[measured] Fe(OH)3 (precipitated, 298 K): formation enthalpy = -197 kcal/mol
[measured] SrCO3: formation enthalpy = -290 kcal/mol
[measured] FeS (298.15 K): formation enthalpy = -24 kcal/mol
[measured] K2S2O8 (triclinic): formation enthalpy = -458 kcal/mol
[measured] CsN3 (298 K): formation enthalpy = -4.7 kcal/mol
[measured] La2S3 (298 K): formation enthalpy = -289 kcal/mol
[measured] MnAs (NiAs type, 298 K): formation enthalpy = -14 kcal/mol
[measured] Y2Zr2O7 (298 K): formation enthalpy = -985 kcal/mol
[measured] CuO (calcined): formation enthalpy = -40 kcal/mol
[measured] SO3 (γ, 298 K): formation enthalpy = -109 kcal/mol
[measured] MnO2 (298 K): formation enthalpy = -123 kcal/mol
[measured] TiC (Fm-3m, NaCl type, 298 K): formation enthalpy = -43 kcal/mol